{"formula": "MnO (Mn 2p3/2, for Mn)", "source": "measured", "core-level binding energy [eV]": 641.1}
{"formula": "Ag2O (3d5/2, for Ag)", "source": "measured", "core-level binding energy [eV]": 368.5}
{"formula": "(Al0.20Ga0.80)2O3 (film, Ga 2p3/2, for Ga)", "source": "measured", "core-level binding energy [eV]": 1118.5}
{"formula": "MnO (powder, cubic, O 1s, lowest-energy fitted component, assigned to lattice O2-, for O)", "source": "measured", "core-level binding energy [eV]": 529.25}
{"formula": "LiNi0.65Co0.15Mn0.2O2 (R-3m, 2p3/2, Mn4+, for Mn)", "source": "measured", "core-level binding energy [eV]": 642.2}
{"formula": "Cu0.9Pd0.1 (2p1/2, for Cu)", "source": "measured", "core-level binding energy [eV]": 951.7}
{"formula": "Po (5p1/2, for Po)", "source": "measured", "core-level binding energy [eV]": 132}
{"formula": "LiF (1s, relative to vacuum level, for F)", "source": "measured", "core-level binding energy [eV]": 689}
{"formula": "I (3p3/2, for I)", "source": "measured", "core-level binding energy [eV]": 875}
{"formula": "Ta (3s, for Ta)", "source": "measured", "core-level binding energy [eV]": 2708}
{"formula": "C3N4 (powder, graphitic, C 1s, sp2 carbon N=C-N, adventitious carbon at 284.6 eV, for C)", "source": "measured", "core-level binding energy [eV]": 287.8}
{"formula": "InCl (film, In 3d; in thin mixed surface film on InP, for In)", "source": "measured", "core-level binding energy [eV]": 444.5}
{"formula": "Cu3Au (2p1/2, for Cu)", "source": "measured", "core-level binding energy [eV]": 951.6}
{"formula": "Sn (film, 3d5/2, for Sn)", "source": "measured", "core-level binding energy [eV]": 485}
{"formula": "Mg (2p, doublet unresolved, for Mg)", "source": "measured", "core-level binding energy [eV]": 49.8}
{"formula": "C3N4 (powder, graphitic, 1s, N-C=N in CN heterocycle, adventitious C 1s at 284.8 eV, for C, 298 K)", "source": "measured", "core-level binding energy [eV]": 288.3}
{"formula": "YBa2Cu3O6 (tetragonal, O 1s, bulk plane oxygen, for O)", "source": "measured", "core-level binding energy [eV]": 528.8}
{"formula": "Pd (3p1/2, approximate, relative to Fermi level, for Pd)", "source": "measured", "core-level binding energy [eV]": 561}
{"formula": "Mg (2s, relative to Fermi level, for Mg)", "source": "measured", "core-level binding energy [eV]": 89}
{"formula": "ZnO (film, Zn 2p3/2, for Zn)", "source": "measured", "core-level binding energy [eV]": 1022.6}
{"formula": "ZnS (powder, 2p, lower-energy peak of doublet, for Zn)", "source": "measured", "core-level binding energy [eV]": 1021.8}
{"formula": "Bi (5p1/2, for Bi)", "source": "measured", "core-level binding energy [eV]": 119.1}
{"formula": "As40Se45Sb15 (amorphous, film, As 3d, after laser illumination, for As)", "source": "measured", "core-level binding energy [eV]": 42.59}
{"formula": "Fe (Fe 2p, steel counterface under polymer transfer film, for Fe)", "source": "measured", "core-level binding energy [eV]": 707}
{"formula": "La0.9Ce0.1MnO3 (powder, perovskite, O 1s, lattice oxygen; nominal composition, A-site deficient, for O)", "source": "measured", "core-level binding energy [eV]": 529.6}
{"formula": "Tl (5d5/2, for Tl)", "source": "measured", "core-level binding energy [eV]": 12.5}
{"formula": "LuH2.1 (3d5/2, for Lu)", "source": "measured", "core-level binding energy [eV]": 1590.3}
{"formula": "Te (3d5/2, for Te)", "source": "measured", "core-level binding energy [eV]": 573.2}
{"formula": "NiO (film, 1s oxide component, film deposited at 7.4% O2, C 1s at 284.8 eV, for O)", "source": "measured", "core-level binding energy [eV]": 529.3}
{"formula": "LiCl (Cl 2p, for Cl)", "source": "measured", "core-level binding energy [eV]": 198.4}
{"formula": "MgO (film, 1s, for Mg)", "source": "measured", "core-level binding energy [eV]": 1303.2}
{"formula": "Nb2O5 (3d3/2, for Nb)", "source": "measured", "core-level binding energy [eV]": 210.2}